Laboratory data

In the laboratory, TiC (TiC grain core within sintered TiC-40%Ni-20%Mo cermet) shows a Vickers hardness of 2900 kgf/mm².

According to lab measurements, Os (cast, approximate value) has a Vickers hardness of 350 kgf/mm².